Measured properties

[experimental] BN (monolayer, hexagonal, approximate value, 298 K): band gap = 5.9 eV
[experimental] KSb (P21/c): band gap = 0.9 eV
[experimental] AlN (5 K): band gap = 6.3 eV
[experimental] C (diamond): band gap = 5.38 eV
[experimental] La2O2SO4 (monoclinic): band gap = 5.3 eV
[experimental] InSb (F-43m, zincblende, direct, 0 K): band gap = 0.24 eV
[experimental] GaP (indirect): band gap = 2.34 eV
[experimental] CuCl: band gap = 3.31 eV
[experimental] FeSi2 (Cmce, film, β, indirect, epitaxial film on Si, strained, optical absorption, 298 K): band gap = 0.77 eV
[experimental] AlAs (indirect): band gap = 2.23 eV
[experimental] ZnSiP2 (I-42d, chalcopyrite, pseudodirect, undoped, 300 K): band gap = 2.13 eV
[experimental] GaP (0 K value from Varshni fit to temperature dependence, 0 K): band gap = 2.34 eV
[experimental] SiC (F-43m, zincblende, indirect, 300 K): band gap = 2.42 eV
[experimental] Ce2S3 (γ, Ce 4f to 5d conduction band, approximate, dark red pigment): band gap = 1.9 eV
[experimental] BiOI (P4/nmm, tetragonal): band gap = 1.7 eV
[experimental] Si3N4 (amorphous, film, approximate value, 300 K): band gap = 5.0 eV
[experimental] SiC (P63mc, 8H, exciton energy gap, 4.2 K): band gap = 2.8 eV
[experimental] FeSi2 (film, β, direct): band gap = 0.87 eV
[experimental] CuGaSe2 (film, evaporated film): band gap = 1.68 eV
[experimental] InN (film, approximate value, MBE-grown, low residual electron concentration, optical measurements): band gap = 0.7 eV
[experimental] CuAlSe2 (I-42d, chalcopyrite, 298 K): band gap = 2.7 eV
[experimental] CsTaGeS5 (triclinic): band gap = 1.99 eV
[experimental] Zn2GeO4: band gap = 4.68 eV
[experimental] Ga0.5In0.5P (film, random alloy (disordered group III sublattice)): band gap = 1.91 eV